[experimental] BeAl2O4 (along c, 298 K): static permittivity = 8.3
[experimental] BaNi2Al0.6Fe15.4O27 (polycrystal, W-type hexaferrite, at 9.5 GHz, isotropic sample, 298 K): static permittivity = 15.4
[experimental] PbTiO3 (at 1 kHz, 298 K): static permittivity = 270
[experimental] Ba3MgNb1.875Sb0.125O9 (ceramic, at 4.7 GHz): static permittivity = 28.5